Values from experiment

Experiments find that La0.6Sr0.4MnO3 (film, tetragonal perovskite, 100 nm epitaxial film strained on SrTiO3 (001)) has a Curie temperature of 340 K.

Experiment gives NdOs4As12 (Im-3, filled skutterudite) a Curie temperature of 1.1 K.

Experiment gives LuFe2O4 (R-3m, ferrimagnetic ordering) a Curie temperature of 240 K.

Experiments find that Cd0.993In0.007Cr2Se4 (in 0.9 kOe field, extrapolated from steepest part of magnetization curve) has a Curie temperature of 139.5 K.